| Compound | $E_g$ (eV) |
|---|---|
| AgAlP2Se6 | 2.42 |
| ThAl3 | 0 |